Band gap
- GaHf2: 0 eV
- Ga2Te3: 1.1 eV
- Gd3Ga5O12: 5.7 eV
- Ga2S3: 2.84 eV